According to lab measurements, U (orthorhombic, 293 K) has a heat capacity of 28.6 J/(mol K).

In the laboratory, Al (mean specific heat) shows a heat capacity of 25.43 J/(mol K).

In the laboratory, Ir (mean over temperature range, 285 to 373 K) shows a heat capacity of 26 J/(mol K).

According to lab measurements, Li (298 K) has a heat capacity of 24.8 J/(mol K).